Values from experiment

Experiments find that La0.67Ca0.33MnO3 has a Curie temperature of 257 K. Experiment gives Fe0.879Si0.121 a Curie temperature of 973 K. Experiment gives La0.65Ca0.3Ag0.05MnO3 (Pnma, powder, orthorhombic perovskite, in 50 mT field) a Curie temperature of 254 K. Experiments find that BaFe12O19 (M-type hexaferrite) has a Curie temperature of 723 K. Experiment gives Ni46Mn24Ga22Co4Cu4 a Curie temperature of 477 K. Experiments find that Er has a Curie temperature of 18 K. Experiments find that FeNiGe has a Curie temperature of 770 K. Experiment gives NiV0.7Fe1.3O4 a Curie temperature of 670 K.